Values from experiment

compound	core-level binding energy (measured) [eV]
TiO2 (film, Ti 2p3/2, component of passive oxide layer on Ti6Al4V film, for Ti)	458.4
Ru (3s, for Ru)	585
InAs ((100) face, 4d, relative to valence band maximum, for In)	17.38
UO2 (O 1s, average of database entries, for O)	530.3
MnP (Pnma, MnP type, 2p3/2, for P)	129.2
SnO2 (O 1s, referenced to adventitious C 1s at 284.6 eV, for O)	530.1
AlF3 (powder, β, Al 2s, referenced to Au 4f7/2 at 84 eV, for Al)	122.7
Al2O3 ((11-20) face, Al 2p, take-off angle 75 deg, C 1s at 284.8 eV, for Al)	73.9
CdS (film, 2p3/2, chemical bath film containing oxide and hydroxide, for S)	161.5
TbSb (4f, final state 6H, relative to Fermi level, for Tb)	11.1
Tc (3d5/2, for Tc)	253.5
NdCoO3 (3p, Co3+, for Co)	60.5
As2O5 (O 1s, average of database entries, for O)	531.7
Na3CrO4 (Cr 2p level, for Cr)	577.3
VO2 (film, O 1s, epitaxial layer on TiO2(110), for O)	530.4
ZrO2 (film, Zr 3d5/2, surface oxide on Ti-Nb-Zr-Ta alloy, for Zr)	182.3
Ru (3p1/2, for Ru)	483.3
As (2p3/2, relative to valence band top, for As)	1323.6
HfO2 (O 1s, average of database entries, for O)	530.2
PbS (Pb 4f7/2, C 1s at 285.0 eV, surface etched in 0.1 M HCl, fast-frozen, for Pb)	137.8
CuO (2p3/2, for Cu, 300 K)	933.7
CdO (Cd 4d, ionization energy corrected for charging, for Cd)	16.8
PbSiO3 (4f7/2, for Pb)	138.65
Fe3O4 (powder, O 1s, lattice oxygen, hydrothermally formed, surface rich in Fe2+, for O)	529.9